## C (Fd-3m, diamond, effective value for 0-800 C, calorimetric, 273 to 1073 K)
Experimental results
Debye temperature: 1800 K